Values from experiment

As measured, Cu2CoSnSe4 (tetragonal) is found to have a unit cell of a = 5.671 Å.

As measured, CsIO3 (monoclinic) is found to have a unit cell of a = 6.613 Å, b = 6.613 Å, c = 4.676 Å.

As measured, Ge1.75Sn5.25Sb2Te10 (cubic, quenched metastable high-temperature phase) is found to have a unit cell of a = 6.192 Å.

Ag7.1Ge0.1P0.9S6 (cubic) was studied experimentally, and its unit cell equals a = 10.404 Å.

As measured, Ti3Al (Ni3Sn type, hexagonal cell doubled along a) is found to have a unit cell of a = 11.543 Å.

As measured, Cu7SnSb (TiCu3 family, orthorhombic) is found to have a unit cell of a = 5.49 Å.

As measured, LuCl3 (monoclinic) is found to have a unit cell of a = 6.713 Å, b = 11.596 Å, c = 6.373 Å.

ZrNi (CrB type (Bf)) was studied experimentally, and its unit cell equals a = 3.268 Å, b = 9.937 Å, c = 4.101 Å.

Ba4.5Nd8BiTi18O54 (ceramic, subcell, ignoring doubled c) was studied experimentally, and its unit cell equals c = 3.858 Å.

O2 (R-3m, β, 38 K) was studied experimentally, and its unit cell equals a = 3.307 Å, c = 11.256 Å.

As measured, CaHg2 (P6/mmm, AlB2 type) is found to have a unit cell of a = 4.887 Å, c = 3.573 Å.

CaSO4 (anhydrite) was studied experimentally, and its unit cell equals a = 6.94 Å, b = 6.97 Å, c = 6.2 Å.